Q: What Curie-Weiss temperature has been measured for Na2Fe2F7 (weberite-derived)?
A: -104 K.

Q: What Curie-Weiss temperature has been measured for Au0.996Co0.004?
A: -247 K.